{"formula": "NaCl (298 K)", "source": "measured", "thermal conductivity [W/(m K)]": 7.1}
{"formula": "LiLuF4 (Ho-doped laser crystal, along a)", "source": "measured", "thermal conductivity [W/(m K)]": 4.3}
{"formula": "Cd", "source": "measured", "thermal conductivity [W/(m K)]": 92.4}
{"formula": "NiB", "source": "measured", "thermal conductivity [W/(m K)]": 22}
{"formula": "CaTiO3 (ceramic, 2.2% porosity, 298 K)", "source": "measured", "thermal conductivity [W/(m K)]": 4.7}
{"formula": "Si3N4 (ceramic, sintered, 1260 K)", "source": "measured", "thermal conductivity [W/(m K)]": 12}
{"formula": "Al (473 K)", "source": "measured", "thermal conductivity [W/(m K)]": 243}
{"formula": "Al2O3 (ceramic, 99.5% pure, 533 K)", "source": "measured", "thermal conductivity [W/(m K)]": 20.8}
{"formula": "Cu (polycrystal, electrolytic tough pitch, 99.9% min, annealed, 298 K)", "source": "measured", "thermal conductivity [W/(m K)]": 391}
{"formula": "Pb8Ge34Se58 (amorphous, 298 K)", "source": "measured", "thermal conductivity [W/(m K)]": 0.383}
{"formula": "BaTiO3 (298 K)", "source": "measured", "thermal conductivity [W/(m K)]": 1.9}
{"formula": "AgGaSe2 (in the basal plane)", "source": "measured", "thermal conductivity [W/(m K)]": 1.1}
{"formula": "Er (along c, 150 K)", "source": "measured", "thermal conductivity [W/(m K)]": 17.4}
{"formula": "Lu (in the basal plane, 150 K)", "source": "measured", "thermal conductivity [W/(m K)]": 15}
{"formula": "BAs", "source": "measured", "thermal conductivity [W/(m K)]": 1000}
{"formula": "Ti3SiC2 (312 MAX phase, 298 K)", "source": "measured", "thermal conductivity [W/(m K)]": 34}